Values from experiment

Task: give the experimental result for BaBr2 (PbCl2 type, mean over 9 neighbours, for Ba-Br).
Answer: bond length 3.38 Å